Laboratory data

compound	formation enthalpy (lab-measured) [kJ/mol]
Na2C2 (298 K)	17.18
Pr(OH)3 (298 K)	-1419
Al2O3 (R-3c, α, 298 K)	-1670.6
PbBi2Te4	-150